Measured properties

Q: What microindentation hardness has been measured for Mo2C (hexagonal)?
A: 1950 kgf/mm².